composition, source, unit cell
Au5CuZn2 (orthorhombic), experimental, "a = 3.873 Å, b = 3.954 Å, c = 4.064 Å"
"LaCoSi (P4/nmm, PbFCl type)", experimental, "a = 4.069 Å, c = 7.18 Å"
"KNbO3 (cubic, 710 K)", experimental, a = 4.022 Å
MgP4O11, experimental, b = 35.4 Å
Er6MnGe2S14 (hexagonal), experimental, a = 9.68 Å
"Er2Fe17C2.5 (P63/mmc, Th2Ni17 type, C content approximate, 298 K)", experimental, "a = 8.6 Å, c = 8.41 Å"
NaV3(PO4)3, experimental, "a = 10.488 Å, b = 13.213 Å, c = 6.455 Å"
"Co2SiO4 (Fd-3m, γ (spinel), 300 K)", experimental, a = 8.138 Å
PdSb (hP4), experimental, "a = 4.076 Å, c = 5.594 Å"
Ti3Li2ZnO8 (ordered spinel), experimental, a = 8.372 Å
"NiAl (β, ordered bcc)", experimental, a = 2.91 Å
"In0.295Ga0.705As (film, out-of-plane, nearly relaxed epilayer on GaAs)", experimental, a = 5.772 Å
CuTe2Cl (CuTe2Cl type), experimental, "a = 8.207 Å, b = 4.935 Å, c = 15.279 Å"
WCl4 (orthorhombic), experimental, "a = 8.07 Å, b = 8.89 Å"
K2CO3(H2O)1.5 (monoclinic), experimental, "a = 10.29 Å, b = 13.82 Å, c = 7.12 Å"
"MgMnF6 (R-3, LiSbF6 type)", experimental, "a = 5.01 Å, c = 13.17 Å"